Another example is Tl2GeTe5, with a band gap of 0.17 eV.

PbTl2 is a metal, with no band gap.